According to lab measurements, TaB2 (298 K) has a standard entropy of 44.4 J/(mol K).
According to lab measurements, SiO2 (α tridymite, 298.15 K) has a standard entropy of 43.93 J/(mol K).
In the laboratory, CsO2 (298 K) shows a standard entropy of 146.44 J/(mol K).
According to lab measurements, YbF3 (orthorhombic) has a standard entropy of 111 J/(mol K).
According to lab measurements, Pd (cubic) has a standard entropy of 38 J/(mol K).
In the laboratory, Pd4S (tetragonal, 298 K) shows a standard entropy of 180.7 J/(mol K).
In the laboratory, Ta2O5 (298.15 K) shows a standard entropy of 143.11 J/(mol K).
According to lab measurements, NaIO3 (298 K) has a standard entropy of 135 J/(mol K).
In the laboratory, CaBr2(H2O)6 shows a standard entropy of 410.03 J/(mol K).
According to lab measurements, CuFeO2 (hexagonal, 298 K) has a standard entropy of 88.9 J/(mol K).
In the laboratory, Cu2As4Se7 (298 K) shows a standard entropy of 501 J/(mol K).
In the laboratory, NaF (298.15 K) shows a standard entropy of 51.46 J/(mol K).
According to lab measurements, Sm2(SO4)3(H2O)8 (monoclinic) has a standard entropy of 673 J/(mol K).
In the laboratory, Ti (P63/mmc, α (hcp, A3), 298.15 K) shows a standard entropy of 30.759 J/(mol K).
In the laboratory, I2 (orthorhombic) shows a standard entropy of 116 J/(mol K).
In the laboratory, W (Im-3m, bcc, 298 K) shows a standard entropy of 32.65 J/(mol K).